Measured properties

Sb (freezing point) | experimental | melting point 632 °C
SnBr2 | experimental | melting point 226 °C
CrCl2 (approximate) | experimental | melting point 820 °C
Kr (fcc) | experimental | melting point -157 °C
AlI3 | experimental | melting point 180 °C
GaPt | experimental | melting point 1104 °C
Li3ThF7 | experimental | melting point 573 °C
Al (cubic) | experimental | melting point 660.1 °C
K2S5 (melts with decomposition) | experimental | melting point 211 °C
LiNbO3 | experimental | melting point 1240 °C
SnTe3O8 (cubic, incongruent) | experimental | melting point 905 °C
FeCl2 | experimental | melting point 677 °C
CrB2 (hexagonal) | experimental | melting point 2170 °C
NaF (cubic) | experimental | melting point 997 °C
PtF6 | experimental | melting point 57 °C
SiO2 (silica sand) | experimental | melting point 1710 °C
MoC (α, congruent) | experimental | melting point 2600 °C
Cr23C6 (Fm-3m, D8_4, incongruent) | experimental | melting point 1520 °C
NiO (bunsenite) | experimental | melting point 1950 °C
ZrSn2 | experimental | melting point 1142 °C
SbCl3 | experimental | melting point 72.3 °C
Fe2O3 (hematite) | experimental | melting point 1622 °C
TaC (face-centred cubic) | experimental | melting point 3877 °C
Np | experimental | melting point 644 °C